When Si3N4 (ceramic, commercial sintered ceramic (IRBAS)) is measured, the Young's modulus is 280 GPa.
When Mg2SiO4 (polycrystal, orthorhombic, polycrystal average from single-crystal data, 293 K) is measured, the Young's modulus is 201 GPa.
Researchers measured Al (at 273 or 293 K) and found that its Young's modulus is 69 GPa.
When Ta (296.8 K) is measured, the Young's modulus is 198.56 GPa.
When Co85P15 (amorphous) is measured, the Young's modulus is 120 GPa.
When CrN (film, fcc) is measured, the Young's modulus is 231 GPa.
Researchers measured SiO2 (amorphous, fused silica) and found that its Young's modulus is 74 GPa.
When SiC (ceramic, sintered, commercial) is measured, the Young's modulus is 420 GPa.
When Fe (polycrystal, random orientation) is measured, the Young's modulus is 207 GPa.
When Mo (1273 K) is measured, the Young's modulus is 268.7 GPa.
When NaF (polycrystal, cubic, polycrystal average from single-crystal data, 293 K) is measured, the Young's modulus is 77 GPa.
Researchers measured Ti (polycrystal, α, commercially pure) and found that its Young's modulus is 132.35 GPa.
Researchers measured Ti (annealed, 298 K) and found that its Young's modulus is 107 GPa.
Researchers measured Al (298 K) and found that its Young's modulus is 72.5 GPa.
When Al2O3 (film, anodic oxide on Al foil, 490 nm, 298 K) is measured, the Young's modulus is 122 GPa.
When Ni (Fm-3m, fcc) is measured, the Young's modulus is 220 GPa.
When Al (pure aluminum) is measured, the Young's modulus is 70 GPa.
Researchers measured Al2O3 (approximate) and found that its Young's modulus is 350 GPa.
When ThO2 (ceramic, 99.5% pure, not fully dense (9.25 g/cm3)) is measured, the Young's modulus is 240 GPa.
When Al (polycrystal, quasistatic, commercial heat-exchanger material, 425 K) is measured, the Young's modulus is 72 GPa.
Researchers measured W (polycrystal, 298 K) and found that its Young's modulus is 380 GPa.
Researchers measured SiC (reinforcing fibre, axial modulus) and found that its Young's modulus is 450 GPa.
Researchers measured Ti3SnC2 (polycrystal, 312 MAX phase, 298 K) and found that its Young's modulus is 245 GPa.
Researchers measured KPb2Cl5 (P21/c, E3, along axis 3, approximate) and found that its Young's modulus is 27 GPa.